[measured] BaTiO3 (ceramic, piezoelectric ceramic): ferroelectric Curie temperature = 125 °C
[measured] Ba0.3Sr0.7TiO3: ferroelectric Curie temperature = -105 °C
[measured] Ba0.99Ho0.01Ti0.99Ho0.01O3 (ceramic, nominal composition, Ho on both Ba and Ti sites): ferroelectric Curie temperature = 128 °C
[measured] Sr0.25Ba0.75Nb2O6 (tungsten bronze): ferroelectric Curie temperature = 200 °C
[measured] BaTiO3 (perovskite, approximate, cubic-tetragonal transition): ferroelectric Curie temperature = 120 °C
[measured] NaSr2Nb5O15 (tungsten bronze type): ferroelectric Curie temperature = 270 °C
[measured] BaTiO3 (P4mm, ceramic, tetragonal perovskite): ferroelectric Curie temperature = 120 °C
[measured] Bi0.78Ba0.22Fe0.74Zn0.02Ti0.24O3 (ceramic, perovskite, Mn-doped): ferroelectric Curie temperature = 630 °C
[measured] (K0.38Na0.52Li0.04)(Nb0.86Ta0.10Sb0.04)O2.97 (ceramic, perovskite): ferroelectric Curie temperature = 276 °C
[measured] Mg3B7O13Cl: ferroelectric Curie temperature = 265 °C
[measured] KNbO3 (tetragonal, tetragonal to cubic transition): ferroelectric Curie temperature = 434 °C
[measured] Li0.5Nb0.5Ti0.05O1.6 (Ti-doped stoichiometric LiNbO3): ferroelectric Curie temperature = 1129 °C
[measured] Li0.5Nb0.5Ti0.1O1.7 (Ti-doped stoichiometric LiNbO3): ferroelectric Curie temperature = 1078 °C
[measured] Bi0.7035Ba0.33Fe0.6499Ga0.0201Ti0.33O3 (nominal composition, Bi excess): ferroelectric Curie temperature = 454 °C
[measured] PbTiO3 (ceramic, approximate, ceramic with PbTiO3 main phase): ferroelectric Curie temperature = 490 °C
[measured] PbTiO3: ferroelectric Curie temperature = 500 °C
[measured] LiTaO3 (congruent composition, melt with 51.25 mol% Ta2O5 (Li-deficient)): ferroelectric Curie temperature = 608 °C
[measured] BaTiO3 (perovskite, tetragonal to cubic transition on heating): ferroelectric Curie temperature = 130 °C
[measured] (Na2O)8.0(BaO)41.0(Nb2O5)51.0 (peak temperature on heating): ferroelectric Curie temperature = 568 °C
[measured] BaTiO3 (tetragonal, tetragonal to cubic on heating): ferroelectric Curie temperature = 120 °C
[measured] Bi0.48Na0.44K0.04Ba0.04TiO3 (ceramic, 001-textured 96%, NaNbO3 template): ferroelectric Curie temperature = 270 °C
[measured] SrBi4Ti4O15 (Aurivillius): ferroelectric Curie temperature = 520 °C
[measured] LiNbO3 (trigonal, congruent composition): ferroelectric Curie temperature = 1150 °C
[measured] BaTiO3 (hexagonal, hexagonal phase quenched to room temperature): ferroelectric Curie temperature = -199 °C
[measured] LiTaO3 (R3c, LiNbO3 type): ferroelectric Curie temperature = 610 °C
[measured] K0.399Na0.551Li0.05Nb0.95Sb0.05O3 (ceramic): ferroelectric Curie temperature = 364 °C
[measured] SrBi2Ta2O9 (film, stoichiometric film, approximate): ferroelectric Curie temperature = 260 °C
[measured] Ba0.85Ca0.15Ti0.9Zr0.1O3 (ceramic, R-O-T phase boundary): ferroelectric Curie temperature = 82 °C
[measured] Ba0.71Sr0.29TiO3 (from permittivity maximum): ferroelectric Curie temperature = 21 °C
[measured] Li0.4845Nb0.5155Ti0.05O1.631 (Ti-doped congruent LiNbO3): ferroelectric Curie temperature = 1084 °C
[measured] Ba0.9Ca0.1TiO3 (ceramic, tetragonal): ferroelectric Curie temperature = 130 °C
[measured] (K0.4425Na0.52Li0.0375)(Nb0.8825Sb0.07Ta0.0475)O3 (ceramic): ferroelectric Curie temperature = 274 °C